Reported measurements

[measured] Ca2FeOsO6 (P21/c): magnetic order = ferrimagnetic
[measured] LaCu3Mn4O12 (Im-3, A-site-ordered perovskite): magnetic order = ferrimagnetic
[measured] LaSr2Mn2O7 (I4/mmm, A-type): magnetic order = antiferromagnetic
[measured] DySb (Fm-3m, NaCl type): magnetic order = antiferromagnetic